Values from experiment

As measured, GdAl2 is found to have a Curie temperature of 173 K.